Measured properties

## PbFCl (P4/nmm, at 425 nm, matlockite, along c)
Measured results
refractive index: 2.07

## K6Sm4(SO4)9(H2O)8 (C2/c, at 488 nm, monoclinic, least principal value, 298 K)
Measured results
refractive index: 1.553

## Al2(UO2)3(PO4)2(OH)6(H2O)10 (P21/c, at 589 nm, phuralumite, middle principal value)
Measured results
refractive index: 1.616

## NaCl (Fm-3m, at 400 nm, rock salt, read from a plotted curve)
Measured results
refractive index: 1.567

## MgF2 (at 633 nm)
Measured results
refractive index: 1.39

## Ca0.18Mg1.82Si2O6 (at 589 nm, clinopyroxene, least principal value)
Measured results
refractive index: 1.651

## TiO2 (at 633 nm, along c)
Measured results
refractive index: 2.87

## Be3Al2Si6O18 (at 589 nm, beryl, along c)
Measured results
refractive index: 1.578

## KAuClBr3 (at 589 nm, least principal value)
Measured results
refractive index: 1.87

## SrTiO3 (at 4300 nm)
Measured results
refractive index: 2.172

## MgCO3 (at 589 nm, trigonal, in the basal plane, 298 K)
Measured results
refractive index: 1.717

## CdTe (at 10600 nm, cubic)
Measured results
refractive index: 2.6

## SrTiO3 (at 640 nm)
Measured results
refractive index: 2.3853

## (NH4)2SiF6 (at 589 nm, cryptohalite)
Measured results
refractive index: 1.3696

## Bi (at 589.3 nm)
Measured results
refractive index: 1.9

## (ZrO2)0.85(Y2O3)0.15 (at 632.8 nm, cubic)
Measured results
refractive index: 2.1287

## Na2HPO4(H2O)7 (at 589 nm, single value given for biaxial crystal)
Measured results
refractive index: 1.442

## SiO2 (at 300 nm, α-quartz, along c)
Measured results
refractive index: 1.5882

## SiO2 (amorphous, film, optical coating)
Measured results
refractive index: 1.46

## Na2HAsO4(H2O)12 (at 589 nm, middle principal value)
Measured results
refractive index: 1.4496

## LiNdP4O12 (monoclinic, along c)
Measured results
refractive index: 1.6

## NaF (at 589 nm, 298 K)
Measured results
refractive index: 1.326

## AlAs (near band-gap wavelength)
Measured results
refractive index: 3.18

## SiO2 (at 589 nm, α-cristobalite, pure synthetic, along c)
Measured results
refractive index: 1.484

## SrI2 (at 435 nm, Eu-doped scintillator, at emission maximum)
Measured results
refractive index: 2.05

## Al2SiO4F2 (Pnma, at 589 nm, topaz, natural colorless Brazilian crystal, greatest principal value)
Measured results
refractive index: 1.621

## CaTiO3 (at 589 nm, perovskite, mean index)
Measured results
refractive index: 2.38

## NaAl11O17 (at 589 nm, β-alumina, in the basal plane)
Measured results
refractive index: 1.678

## Rb (at 539.6 nm)
Measured results
refractive index: 0.14

## Ta2O5 (film, antireflective coating)
Measured results
refractive index: 2.2

## CaAl2Si7O18(H2O)7 (Fmmm, at 589 nm, stellerite, least principal value)
Measured results
refractive index: 1.485

## CdS (film, at 600 nm, substrate at 30 C)
Measured results
refractive index: 2.5